{"formula": "SiC (6H, p-type)", "source": "experimental", "hole mass [m_e]": 1}
{"formula": "ZnTe (298 K)", "source": "experimental", "hole mass [m_e]": 0.65}
{"formula": "CdSb (orthorhombic, transverse)", "source": "experimental", "hole mass [m_e]": 0.35}
{"formula": "ZnSe (density-of-states)", "source": "experimental", "hole mass [m_e]": 0.6}
{"formula": "PtSb2 (Pa-3, cubic, ellipsoid, first perpendicular component)", "source": "experimental", "hole mass [m_e]": 0.098}
{"formula": "PbTe (Fm-3m, NaCl-type, longitudinal)", "source": "experimental", "hole mass [m_e]": 0.24}
{"formula": "InTe (I4/mcm, tetragonal)", "source": "experimental", "hole mass [m_e]": 0.26}
{"formula": "Ag2S (Im-3m, polycrystal, β, argentite)", "source": "experimental", "hole mass [m_e]": 0.23}
{"formula": "Si (Fd-3m, diamond, light holes, 300 K)", "source": "experimental", "hole mass [m_e]": 0.16}
{"formula": "CuInSe2 (light holes)", "source": "experimental", "hole mass [m_e]": 0.09}
{"formula": "PbTe (Fm-3m, halite, density-of-states)", "source": "experimental", "hole mass [m_e]": 0.14}
{"formula": "GaAs (heavy hole, along [111])", "source": "experimental", "hole mass [m_e]": 0.9}
{"formula": "ZnSe (zincblende and wurtzite not distinguished, 300 K)", "source": "experimental", "hole mass [m_e]": 0.6}
{"formula": "In0.98Mn0.02Sb (film, 1e+20 carriers per cm³, cyclotron mass in very high magnetic field, not band-edge mass, 295 K)", "source": "experimental", "hole mass [m_e]": 0.057}
{"formula": "InP (F-43m, zincblende, density-of-states, 300 K)", "source": "experimental", "hole mass [m_e]": 0.64}
{"formula": "Si (diamond, light holes)", "source": "experimental", "hole mass [m_e]": 0.15}
{"formula": "PbSe (single valley, L-point maximum, longitudinal, 298 K)", "source": "experimental", "hole mass [m_e]": 0.095}
{"formula": "InSb (light holes, 20 K)", "source": "experimental", "hole mass [m_e]": 0.016}
{"formula": "CdTe (heavy holes, 300 K)", "source": "experimental", "hole mass [m_e]": 1}
{"formula": "AgBr (L-point valence band maximum, longitudinal)", "source": "experimental", "hole mass [m_e]": 1.2}
{"formula": "Ag2Se", "source": "experimental", "hole mass [m_e]": 0.54}
{"formula": "SiC (α, wurtzite)", "source": "experimental", "hole mass [m_e]": 1}
{"formula": "GaP (zincblende, light holes)", "source": "experimental", "hole mass [m_e]": 0.17}
{"formula": "In0.53Ga0.47As (F-43m, zinc blende, along [110], heavy holes)", "source": "experimental", "hole mass [m_e]": 0.56}
{"formula": "CdS (P63mc, wurtzite, 300 K)", "source": "experimental", "hole mass [m_e]": 0.6}
{"formula": "InAs (cubic, split-off)", "source": "experimental", "hole mass [m_e]": 0.14}
{"formula": "Ge (Fd-3m, diamond, density-of-states, 300 K)", "source": "experimental", "hole mass [m_e]": 0.31}
{"formula": "Si (probably density-of-states)", "source": "experimental", "hole mass [m_e]": 0.55}
{"formula": "Ge (isotropic spherical-band approximation, heavy holes, 4 K)", "source": "experimental", "hole mass [m_e]": 0.3}
{"formula": "GaAs (F-43m, zincblende, light hole, along [111])", "source": "experimental", "hole mass [m_e]": 0.08}
{"formula": "Ge (heavy holes, 300 K)", "source": "experimental", "hole mass [m_e]": 0.32}
{"formula": "GaN (heavy holes)", "source": "experimental", "hole mass [m_e]": 0.6}